The conduction band of CdSnAs₂ lies about 0.26 eV above its valence band.

UAsTe is a metal (Eg = 0 eV).